Pb2CrO4(OH)2 (powder, pigment) by measurement -> density 6.7 g/cm³
NiCo2O4 (Fd-3m, spinel) by measurement -> density 6.015 g/cm³
Pu (γ) by measurement -> density 17.02 g/cm³
BeSO4 (298 K) by measurement -> density 2.4 g/cm³
P (amorphous, amorphous black) by measurement -> density 2.25 g/cm³
Ag0.81Ce3SnS7 (hexagonal, 298 K) by measurement -> density 5.126 g/cm³
Tm2O3 (cubic) by measurement -> density 8.806 g/cm³
TaBr4 (orthorhombic, X-ray density) by measurement -> density 5.9 g/cm³
ZnO (298 K) by measurement -> density 5.6 g/cm³
Sr(NO3)2(H2O)4 by measurement -> density 2.249 g/cm³
Zn (293 K) by measurement -> density 7.23 g/cm³
CrK(SO4)2(H2O)12 (298 K) by measurement -> density 1.826 g/cm³
Zn by measurement -> density 7.1 g/cm³
CdPb(OH)6 (Pn-3, powder, cubic, ReO3 derivative, measured density, not X-ray) by measurement -> density 5.04 g/cm³
CoI2(H2O)6 (hexagonal) by measurement -> density 2.79 g/cm³
Sn2P2S6 (monoclinic, second modification) by measurement -> density 3.56 g/cm³
Cr (293 K) by measurement -> density 7.1 g/cm³
CeS2 by measurement -> density 5.02 g/cm³
Er2Si2O7 (P21/c, directly measured density) by measurement -> density 5.85 g/cm³
PbCrO4 (specific gravity relative to water) by measurement -> density 6.1 g/cm³
KBr0.385I0.615 (Fm-3m, rock salt, X-ray density, 300 K) by measurement -> density 2.997 g/cm³
TiO2 (I41/amd, anatase, 298 K) by measurement -> density 3.893 g/cm³
Pb4FeSb6S14 (jamesonite, natural mineral, specific gravity) by measurement -> density 5.616 g/cm³
K2O (Fm-3m, CaF2 type) by measurement -> density 2.32 g/cm³
LiNi6Ge6 (P6/mmm) by measurement -> density 7.58 g/cm³
Al2O3 (polycrystal, commercial fibre, >99% Al2O3) by measurement -> density 3.9 g/cm³
Al4(OH)8Si4O10 (metahalloysite, calculated from the unit cell) by measurement -> density 2.61 g/cm³
CdTe (4 K) by measurement -> density 5.87 g/cm³
MgAl2O4 (spinel, pale pink gem) by measurement -> density 3.59 g/cm³
SrSO4 (celestite, approximate specific gravity) by measurement -> density 3.97 g/cm³
Ti (purity above 99%, 296 K) by measurement -> density 4.51 g/cm³
V2O3 (R-3c, rhombohedral, X-ray density) by measurement -> density 5.01 g/cm³